Laboratory data

Ag (substitutional impurity, for Cu) | measured | activation energy of diffusion 2 eV
Pd (dilute hydrogen isotope in solid Pd, for T, 289 to 323 K) | measured | activation energy of diffusion 0.2697 eV
TaSi2 (film, lattice diffusion, for P) | measured | activation energy of diffusion 0.75 eV
Ag (dilute, for Cu, 983 to 1223 K) | measured | activation energy of diffusion 2 eV